GdCo5 (hexagonal) by measurement -> magnetic order ferrimagnetic
Fe4N (anti-perovskite) by measurement -> magnetic order ferromagnetic